Experimental results

Ti (500 K) by measurement -> thermal conductivity 19.7 W/(m K)
MgO (400 K) by measurement -> thermal conductivity 32.4 W/(m K)
Al (500 K) by measurement -> thermal conductivity 236 W/(m K)
Pr0.65Sr0.35MnO3 (perovskite, 298 K) by measurement -> thermal conductivity 1.8 W/(m K)